Values from experiment

Al0.91Sc0.09N (P63mc, film, wurtzite, epitaxial film on sapphire, after high-temperature annealing, 298 K) | lab-measured | unit cell a = 3.16 Å, c = 4.985 Å
Na2S2O6 | lab-measured | unit cell a = 9.09 Å, c = 5.91 Å
Cu1.85Se (film, (111)-oriented film deposited at 500 °C) | lab-measured | unit cell a = 5.739 Å
CrHP2O7(H2O)7 (triclinic) | lab-measured | unit cell a = 7.038 Å, b = 8.858 Å, c = 10.636 Å
Gd2Pd2O7 (Fd-3m, pyrochlore) | lab-measured | unit cell a = 10.236 Å
Fe2B(PO4)3 (hexagonal) | lab-measured | unit cell c = 7.416 Å
LiFePO4 (olivine, Pmnb setting) | lab-measured | unit cell a = 6.004 Å, b = 10.324 Å, c = 4.695 Å
Cu0.6NbO2.6F0.4 (orthorhombic) | lab-measured | unit cell a = 17.694 Å, b = 3.944 Å, c = 3.801 Å
Ni7S6 (godlevskite) | lab-measured | unit cell b = 11.263 Å, c = 9.457 Å
Ni21Sn2B6 (Fm-3m, C6Cr23 type) | lab-measured | unit cell a = 10.59 Å
Cd(NH3)6I2 (Fm-3m, K2PtCl6 type) | lab-measured | unit cell a = 11.04 Å
AgGaGe2Se6 (orthorhombic) | lab-measured | unit cell a = 12.491 Å, b = 23.904 Å, c = 7.146 Å
NiGe (B31) | lab-measured | unit cell a = 5.381 Å, b = 3.428 Å, c = 5.811 Å
Cu2ZnSnSe4 (tetragonal) | lab-measured | unit cell a = 5.694 Å
ZnIn2S4 (polytype III_a) | lab-measured | unit cell a = 3.873 Å, c = 37.067 Å
Sc(H2O)2(BP2O8)(H2O) (hexagonal) | lab-measured | unit cell a = 9.575 Å
Mn4Y10S19 | lab-measured | unit cell a = 12.62 Å, b = 60.3 Å, c = 3.78 Å
BaCuTe2O7 | lab-measured | unit cell a = 5.487 Å, b = 15.412 Å, c = 7.207 Å
Ru3Be17 (Im-3, Ru3Be17 type) | lab-measured | unit cell a = 11.337 Å
Se (α monoclinic) | lab-measured | unit cell a = 9.05 Å, b = 9.07 Å, c = 11.61 Å
LaMnO3 (orthorhombic) | lab-measured | unit cell a = 5.742 Å
CdIn2Se4.15 (oP186 orthorhombic superstructure) | lab-measured | unit cell a = 17.44 Å, b = 17.44 Å, c = 17.44 Å
Y6I7C2 | lab-measured | unit cell a = 21.557 Å, b = 3.909 Å, c = 12.374 Å
Al (Fm-3m, fcc) | lab-measured | unit cell a = 4.04 Å